CdCr2O4 (Fd-3m, spinel) by measurement -> unit cell a = 8.59 Å
GeI2 (P-3m1, CdI2 type) by measurement -> unit cell c = 6.837 Å
Mn2B (tetragonal) by measurement -> unit cell a = 5.148 Å, c = 4.208 Å
HAl(UO2)4(PO4)4(H2O)40 (uranospathite, orthorhombic) by measurement -> unit cell a = 30.02 Å, b = 7.008 Å, c = 7.049 Å
MgFe2O4 (Fd-3m, ceramic, spinel, slowly cooled (annealed)) by measurement -> unit cell a = 8.372 Å
Co(OH)Cl (β-Zn(OH)Cl type) by measurement -> unit cell a = 5.75 Å, b = 6.6 Å, c = 11.38 Å
SnTb3C (Pm-3m, cubic antiperovskite) by measurement -> unit cell a = 4.886 Å
Hg6Si2O7 (edgarbaileyite) by measurement -> unit cell a = 11.725 Å, b = 7.698 Å, c = 5.967 Å
Ba(Mg0.5Re0.5)O3 (Fm-3m, (NH4)3FeF6 type) by measurement -> unit cell a = 8.082 Å
ZnGa2O4 (Fd-3m, spinel) by measurement -> unit cell a = 8.323 Å
Na8(S2O3)(H2O)2Al6Si6O24 (P3, cancrinite type) by measurement -> unit cell a = 12.624 Å, c = 5.17 Å
PbU2Se5 by measurement -> unit cell a = 8.605 Å, b = 7.788 Å, c = 12.27 Å
VO1.17 (I41/a, tetragonal ordered) by measurement -> unit cell a = 26.08 Å, c = 8.3 Å
CdS (P63mc, wurtzite, 298 K) by measurement -> unit cell a = 4.139 Å
W2N (face centred cubic) by measurement -> unit cell a = 4.126 Å
Gd(OH)2Cl (1s monoclinic) by measurement -> unit cell a = 6.165 Å
CuLiVO4 (orthorhombically distorted spinel) by measurement -> unit cell a = 5.652 Å, b = 5.81 Å, c = 8.75 Å
Ba2DyAlO5 (monoclinic) by measurement -> unit cell a = 7.239 Å, b = 7.449 Å, c = 6.035 Å
Cu2ZnSiSe4 (orthorhombic, wurtzite-derived) by measurement -> unit cell b = 6.73 Å
CuGa0.75In0.25Se2 (F-43m, film, sphalerite, cubic sphalerite subcell, spray pyrolysis) by measurement -> unit cell a = 5.7 Å
Li2O (Fm-3m, antifluorite) by measurement -> unit cell a = 4.619 Å
EuNd2S4 (I-43d, Th3P4 type) by measurement -> unit cell a = 8.603 Å
Ag2Pb2Pd9S4 (tetragonal) by measurement -> unit cell a = 7.973 Å, c = 9.139 Å
Na2Pd3O4 (orthorhombic) by measurement -> unit cell b = 5.446 Å
K2Ca3(CO3)4 (ordered orthorhombic, 3 GPa polymorph, quenched from 3 GPa) by measurement -> unit cell a = 7.387 Å, b = 8.813 Å, c = 16.487 Å
S (β-S8, monoclinic, ordered low-temperature form, 113 K) by measurement -> unit cell a = 10.799 Å, b = 10.684 Å, c = 10.663 Å
Nd5Fe18B18 (NdFe4B4 type) by measurement -> unit cell a = 7.117 Å, c = 35.071 Å
Mg2PN3 (wurtzite-related) by measurement -> unit cell a = 9.759 Å, b = 5.635 Å, c = 4.743 Å
ZrC (Fm-3m, NaCl type) by measurement -> unit cell a = 4.689 Å
Pu2O3 (α, body-centred cubic) by measurement -> unit cell a = 11.01 Å
Sm2(SO4)3(H2O)8 by measurement -> unit cell a = 13.598 Å
Ca5H2(AsO4)4(H2O)5 (vladimirite (triclinic)) by measurement -> unit cell a = 8.286 Å, b = 6.673 Å, c = 9.743 Å